Experimental results

- Pt (293 K): thermal conductivity (lab-measured) 70 W/(m K)
- Al2O3 (ceramic, 99.9% pure, translucent, 293 K): thermal conductivity (lab-measured) 40 W/(m K)
- Co (293 K): thermal conductivity (lab-measured) 101 W/(m K)
- Sb (100 K): thermal conductivity (lab-measured) 48 W/(m K)
- SiO2 (amorphous, fused quartz, 673 K): thermal conductivity (lab-measured) 1.9 W/(m K)
- Ti (commercially pure, 580 K): thermal conductivity (lab-measured) 17 W/(m K)
- Al2O3 (ceramic, 99.5% Al2O3, 298 K): thermal conductivity (lab-measured) 31 W/(m K)
- TiN (Fm-3m, film, rock-salt): thermal conductivity (lab-measured) 29 W/(m K)
- BN (ceramic, hot-pressed, perpendicular to pressing direction, 1273 K): thermal conductivity (lab-measured) 27 W/(m K)
- SiO2 (amorphous, fused silica, 150 K): thermal conductivity (lab-measured) 0.95 W/(m K)
- In2O3 (cubic, 298 K): thermal conductivity (lab-measured) 13 W/(m K)
- Cu2GeSe3 (polycrystal, 298 K): thermal conductivity (lab-measured) 2.4 W/(m K)
- Si2N2O (ceramic, 1273 K): thermal conductivity (lab-measured) 4 W/(m K)
- SiO2 (quartz, in the basal plane, 273 K): thermal conductivity (lab-measured) 7.2 W/(m K)
- MgAl2O4 (Fd-3m, spinel, natural crystal, 300 K): thermal conductivity (lab-measured) 24 W/(m K)
- Si3N4 (ceramic, gas-pressure sintered at 1900 C, with beta seeds): thermal conductivity (lab-measured) 106 W/(m K)
- La2Zr2O7 (1273 K): thermal conductivity (lab-measured) 1.6 W/(m K)
- SrTiO3 (ceramic, 298 K): thermal conductivity (lab-measured) 10 W/(m K)
- SiO2 (quartz, along c, 623 K): thermal conductivity (lab-measured) 4.7 W/(m K)
- K (solid state, 298 K): thermal conductivity (lab-measured) 104 W/(m K)
- Al2O3 (ceramic, 99.8% alumina, sintered, not fully dense, 1073 K): thermal conductivity (lab-measured) 6.3 W/(m K)
- Co0.93Ni0.07SbS (298 K): thermal conductivity (lab-measured) 7.5 W/(m K)
- TiS2 (polycrystal, lattice part, in-plane direction of sintered sample, in the basal plane, 700 K): thermal conductivity (lab-measured) 2.4 W/(m K)
- Al6Si2O13 (ceramic, mullite, 11.4% porosity, 800 K): thermal conductivity (lab-measured) 3.9 W/(m K)
- Pb (173 K): thermal conductivity (lab-measured) 38 W/(m K)
- Ba8Ga16Sn30 (I-43m, clathrate-VIII, n-type, 298 K): thermal conductivity (lab-measured) 0.7 W/(m K)
- Ni (fcc, 773 K): thermal conductivity (lab-measured) 62 W/(m K)
- Be (polycrystal, hot pressed, 298 K): thermal conductivity (lab-measured) 187 W/(m K)
- TaC (face-centred cubic): thermal conductivity (lab-measured) 22 W/(m K)
- VC0.79 (293 K): thermal conductivity (lab-measured) 8.8 W/(m K)
- Ti (311 K): thermal conductivity (lab-measured) 19 W/(m K)
- TiSi2 (298 K): thermal conductivity (lab-measured) 46 W/(m K)